Laboratory data

formula & method & Young's modulus [GPa] \\
\hline
B4C (whisker) & experiment & 492 \\
Au & experiment & 76.5 \\
Ti (P63/mmc, hcp) & experiment & 117 \\
Cu (Fm-3m, fcc, along [111]) & experiment & 190 \\
MgAl2O4 (Fd-3m, spinel, average value, 298 K) & experiment & 304 \\
B (reinforcing fibre in composites) & experiment & 412 \\
Al87La8Ni5 (amorphous) & experiment & 89 \\
Fe (commercially pure) & experiment & 206 \\